Experimental results

Experiment gives Fe (Im-3m, bcc, 298 K) a density of 7.86 g/cm³.
Experiment gives Cr3C2 (Pnma, orthorhombic D5_10 type) a density of 6.68 g/cm³.
Experiment gives C (Fd-3m, diamond, 293 K) a density of 3.515 g/cm³.
Experiments find that TlBr (300 K) has a density of 7.56 g/cm³.